Band gap
- mercury(II) oxide (HgO): 2.2 eV
- mercury chromium sulfide: 1.4 eV